{"formula": "Ga (Ga 3d, for Ga)", "source": "experimental", "core-level binding energy [eV]": 18.2}